Experiments find that Al2Cu (θ) has a formation enthalpy of -40.2 kJ/mol. Experiments find that Ag2O (298 K) has a formation enthalpy of -30.6 kJ/mol. Experiment gives Ag2O2 (298.15 K) a formation enthalpy of -26.4 kJ/mol. Experiment gives Mn(OH)2 (precipitate, 298 K) a formation enthalpy of -695.4 kJ/mol. Experiments find that Ca3(PO4)2 (298 K) has a formation enthalpy of -4125 kJ/mol. Experiment gives NaIO2F2 (298 K) a formation enthalpy of -848.7 kJ/mol. Experiment gives Al2O3 a formation enthalpy of -1638 kJ/mol. Experiment gives Mg7Si2O8(OH)6 (phase A, 298 K) a formation enthalpy of -7130 kJ/mol. Experiment gives Cu3AsSe4 (298 K) a formation enthalpy of -157.2 kJ/mol. Experiment gives PbBi4Te7 a formation enthalpy of -223 kJ/mol. Experiments find that PbO (yellow, 298.15 K) has a formation enthalpy of -215 kJ/mol. Experiment gives Ca3Hg2 (298 K) a formation enthalpy of -239 kJ/mol. Experiments find that Hg2F2 (298 K) has a formation enthalpy of -485 kJ/mol. Experiment gives V2O5 (298 K) a formation enthalpy of -1562 kJ/mol. Experiment gives PbO (yellow, 298 K) a formation enthalpy of -217 kJ/mol. Experiment gives BeO (α, 298 K) a formation enthalpy of -609.4 kJ/mol. Experiments find that Ca5(PO4)3F (hexagonal) has a formation enthalpy of -6888 kJ/mol. Experiment gives MgNH4PO4(H2O)6 (struvite, 298 K) a formation enthalpy of -3681.9 kJ/mol. Experiments find that N2O5 (solid, 298 K) has a formation enthalpy of -43 kJ/mol. Experiments find that Pt0.3Ni0.7 (solid solution, from solid Pt and Ni, 298 K) has a formation enthalpy of -7.811 kJ/mol. Experiment gives ZrSiO4 (298 K) a formation enthalpy of -2034.7 kJ/mol. Experiments find that K3AlF6 (tetragonal, 298 K) has a formation enthalpy of -3326.3 kJ/mol. Experiment gives CaS a formation enthalpy of -474.88 kJ/mol. Experiment gives ThCl4 (298 K) a formation enthalpy of -1193 kJ/mol.